Laboratory data

YO0.7F1.6 (P4/nmm, tetragonal PbFCl type) by measurement -> unit cell a = 3.93 Å, c = 5.46 Å
CsPbI3 (γ, orthorhombic) by measurement -> unit cell a = 8.62 Å, b = 8.85 Å, c = 12.5 Å
SnBi4Se7 (trigonal) by measurement -> unit cell a = 4.16 Å
CaCO3 (vaterite, monoclinic cell) by measurement -> unit cell a = 12.17 Å, b = 7.12 Å, c = 9.47 Å
Ti2GaN (hexagonal) by measurement -> unit cell a = 3 Å
MnSe (cubic) by measurement -> unit cell a = 5.45 Å
K2SrNi(NO2)6 (J2_1 or related) by measurement -> unit cell a = 10.49 Å
Cu0.2PbMo6S8 by measurement -> unit cell a = 9.27 Å, c = 11.49 Å
Si3N4 (P31c, α) by measurement -> unit cell a = 7.76 Å, c = 5.62 Å
Nd2(SO4)3(H2O)8 (monoclinic) by measurement -> unit cell a = 13.66 Å, b = 6.8 Å, c = 18.43 Å
K0.73Cs0.27MnF3 (cubic, solid solution limit, prepared at 700 C) by measurement -> unit cell a = 4.24 Å
Mg0.32Mg2.36Fe0.48Al0.16Al1.28Si2.72O10(OH)2(H2O)4 (vermiculite) by measurement -> unit cell a = 5.33 Å, b = 9.18 Å, c = 28.9 Å
Gd3Y3Fe23 (Fm-3m, powder, Th6Mn23 type) by measurement -> unit cell a = 12.13 Å
AlAsO4 (P3121, trigonal) by measurement -> unit cell a = 5.03 Å, c = 11.23 Å
ScGaZn7O10 (R-3m, (1,7)-type) by measurement -> unit cell a = 3.26 Å, c = 72.74 Å
Pr0.64Ca0.36MnO3 (polycrystal, orthorhombic) by measurement -> unit cell a = 5.43 Å, b = 5.46 Å, c = 7.68 Å
LiYF4 (I41/a) by measurement -> unit cell a = 5.16 Å
Pu2O3 (P-3m1, La2O3 type) by measurement -> unit cell a = 3.84 Å, c = 5.96 Å
SmFeO3 (GdFeO3 type) by measurement -> unit cell a = 5.39 Å, b = 5.59 Å, c = 7.71 Å
SmSF (P4/nmm, PbFCl type) by measurement -> unit cell a = 3.85 Å
Fe (Fm-3m, γ) by measurement -> unit cell a = 3.65 Å
TiCo (A2, probably ordered as B2 type) by measurement -> unit cell a = 2.99 Å
NaCl by measurement -> unit cell a = 5.64 Å
FeSi2 (P4/mmm, α) by measurement -> unit cell a = 2.7 Å, c = 5.15 Å